Experimental results

formula, source, bulk modulus [GPa]
"NaI (from measured single-crystal elastic constants, 298 K)", measured, 14.9